Reported measurements

NaCl ((100) face, in vacuum or inert atmosphere, 298 K) by measurement -> surface energy 0.3 J/m²
SiO2 ((-1011) face, quartz) by measurement -> surface energy 0.5 J/m²
LiF ((100) face, in liquid nitrogen, 77 K) by measurement -> surface energy 0.3 J/m²
CaF2 (78 K) by measurement -> surface energy 0.45 J/m²
SiO2 ((10-10) face, quartz, 77 K) by measurement -> surface energy 1.03 J/m²
Si (in liquid nitrogen, 77 K) by measurement -> surface energy 1.8 J/m²
LiF ((100) face, in liquid N2, 77 K) by measurement -> surface energy 0.34 J/m²
Si ((111) face, at low temperature) by measurement -> surface energy 1.2 J/m²